Experimental results

Measurements on Ti (P63/mmc, α, for C, 973 to 1153 K) yield a diffusion prefactor D0 of 5.1 cm²/s. Measurements on Ge (for Cd) yield a diffusion prefactor D0 of 1.75e+09 cm²/s.